Nb₂Ru₃ is a metal, with no band gap.

Tl₃NbS₄ is known to have a band gap of 2.58 eV.